Q: What Curie-Weiss temperature has been measured for TlFeCl3 (fit below about 80 K)?
A: -5.5 K.

Task: give the experimental result for Gd0.58Si0.42 (amorphous).
Answer: Curie-Weiss temperature 111 K

Task: give the experimental result for Fe (α).
Answer: Curie-Weiss temperature 1100 K

Task: give the experimental result for DyBe13.
Answer: Curie-Weiss temperature 1 K

Task: give the experimental result for NpAl2 (Fd-3m, cubic Laves phase (MgCu2 type)).
Answer: Curie-Weiss temperature 56 K

Task: give the experimental result for NdV2Al20 (Fd-3m, CeCr2Al20 type, fit above 200 K, along [110]).
Answer: Curie-Weiss temperature -79 K

Q: What Curie-Weiss temperature has been measured for MnBr2 (fit 70-180 K)?
A: -2 K.

Q: What Curie-Weiss temperature has been measured for KMn0.488Co0.512F3 (fitted over 300 to 600 K)?
A: -194 K.

Task: give the experimental result for ZnNiMnO4 (spinel).
Answer: Curie-Weiss temperature -190 K

Q: What Curie-Weiss temperature has been measured for ErNi2Sn2 (tetragonal)?
A: -2.5 K.

Task: give the experimental result for PrBa2Cu3O7 (ceramic, orthorhombic, modified Curie-Weiss fit above 17.8 K).
Answer: Curie-Weiss temperature -7.2 K

Task: give the experimental result for YMnO3 (Pnma, powder, orthorhombic perovskite, fit above 100 K).
Answer: Curie-Weiss temperature -4 K